Measured properties

As measured, (HAl)0.5(UO2)2(AsO4)2(H2O)10 (at 589 nm, arsenuranospathite III, middle principal value) is found to have a refractive index of 1.6.
As measured, LiAlO2 (at 589 nm, orthorhombic, greatest principal value) is found to have a refractive index of 1.6.
As measured, Zn2AsO4OH (Pnnm, at 589 nm, adamite, natural mineral, varies with composition, greatest principal value) is found to have a refractive index of 1.8.
KIO3 (at 589 nm, monoclinic, least principal value) was studied experimentally, and its refractive index equals 1.7.
As measured, Mg2Al4O3(SiO3)5 (at 589 nm, least principal value) is found to have a refractive index of 1.5.
As measured, Ge0.28Se0.60Te0.12 (amorphous, at 1500 nm) is found to have a refractive index of 2.6.
As measured, PbSO4 (at 589 nm, anglesite, anisotropic crystal) is found to have a refractive index of 1.9.
As measured, SiC (at 4000 nm) is found to have a refractive index of 2.5.